Laboratory data

According to lab measurements, Cu9Fe9S16 (P-42m, mooihoekite) has a density of 4.36 g/cm³.
In the laboratory, YbCl3 (monoclinic, 298 K) shows a density of 4.06 g/cm³.
In the laboratory, SrCO3 shows a density of 3.736 g/cm³.
According to lab measurements, Cu2ZnSnSe4 (tetragonal) has a density of 5.68 g/cm³.
According to lab measurements, Cu3AsS4 (enargite, approximate specific gravity of mineral) has a density of 4.45 g/cm³.
In the laboratory, NaCaSr3Y(CO3)6(H2O)3 (P1, donnayite-(Y), X-ray density from cell) shows a density of 3.266 g/cm³.
In the laboratory, Ni (initial density of shock-wave sample, 298 K) shows a density of 8.874 g/cm³.
According to lab measurements, Na2Sn(OH)6 has a density of 3.06 g/cm³.
According to lab measurements, CO2 (solid, 90 K) has a density of 1.665 g/cm³.
According to lab measurements, Ta2O5 (film, anodic oxide film) has a density of 7.93 g/cm³.
In the laboratory, MnBe(PO4)(OH) (P21/c, väyrynenite) shows a density of 3.23 g/cm³.
In the laboratory, Ca(IO3)2(H2O) (P21/c, brüggenite) shows a density of 4.24 g/cm³.
In the laboratory, HgBr2 (orthorhombic, 298 K) shows a density of 6.109 g/cm³.
According to lab measurements, NH4V(SO4)2(H2O)12 (alum) has a density of 1.69 g/cm³.
In the laboratory, SiC (293 K) shows a density of 3.12 g/cm³.
In the laboratory, NH4Al3Si3O10(OH)2 (tobelite) shows a density of 2.61 g/cm³.
According to lab measurements, Ni(IO3)2 (yellow, 298 K) has a density of 5.02 g/cm³.
In the laboratory, AgBr (Fm-3m, bromyrite) shows a density of 6.474 g/cm³.
In the laboratory, SiO2 (P41212, cristobalite) shows a density of 2.318 g/cm³.
According to lab measurements, Ca3Si(OH)6(CO3)(SO4)(H2O)12 (thaumasite, calculated from X-ray cell, 130 K) has a density of 1.894 g/cm³.
According to lab measurements, Pt0.949Ir0.051 (polycrystal, annealed, Pt-5 wt% Ir) has a density of 21.49 g/cm³.
According to lab measurements, Ta (Im-3m, bcc) has a density of 16.634 g/cm³.
According to lab measurements, Cu(UO2)3(SeO3)3(OH)2(H2O)7 (marthozite) has a density of 4.7 g/cm³.
In the laboratory, H2 (solid, 4.35 K) shows a density of 0.089 g/cm³.